compound	Curie-Weiss temperature (experimental) [K]
Cs2MnCl4 (Pnma, β (high-temperature, Cs2CoCl4 type), uncertainty 30 K, from high-temperature susceptibility)	-25
PrCo2Si2	-40
DyAlO3 (powder, Curie-Weiss fit above 625 K)	-79
BaCo2(AsO4)2 (R-3, Curie-Weiss fit above 150 K, along c)	-90
TbB4 (powder)	-43
ErPdSn (Pnma, TiNiSi type)	-0.3
DyRh2Si2	7
Fe0.28TaS2 (in the basal plane)	30
Ag2NiCrF7 (weberite type)	-28
Ho (in the basal plane)	88
Pb0.904Eu0.096Te (Curie-Weiss fit with diamagnetic host term)	-1
Ho2Co3Si5	-5.8
HoCo2Si2 (I4/mmm)	-10